According to lab measurements, CaB2(OH)8(H2O)2 (hexahydroborite) has a density of 1.9 g/cm³. In the laboratory, Mn2Sb (tetragonal) shows a density of 7 g/cm³.